Experimental results

Q: What heat capacity has been measured for Al2O3 (300 K)?
A: 76.5 J/(mol K).

Q: What heat capacity has been measured for As (grey, 298 K)?
A: 25 J/(mol K).

Task: give the experimental result for P.
Answer: heat capacity 24.45 J/(mol K)

Q: What heat capacity has been measured for PtS2 (298.15 K)?
A: 65.9 J/(mol K).

Task: give the experimental result for S (rhombic, 298.15 K).
Answer: heat capacity 22.6 J/(mol K)

Q: What heat capacity has been measured for TlI (298 K)?
A: 52.51 J/(mol K).

Q: What heat capacity has been measured for NH4Cr(SO4)2(H2O)12 (298 K)?
A: 705.2 J/(mol K).

Q: What heat capacity has been measured for VN (298.15 K)?
A: 38.02 J/(mol K).